{"formula": "ZnSO4(H2O)7 (298 K)", "source": "experimental", "standard entropy [cal/(mol K)]": 92}
{"formula": "V (298 K)", "source": "experimental", "standard entropy [cal/(mol K)]": 7.1}